Reported measurements

- VO2 (monoclinic, semiconducting phase, below the metal-semiconductor transition, along perpendicular to a): electronic permittivity (experimental) 10
- ZnSe: electronic permittivity (experimental) 6.2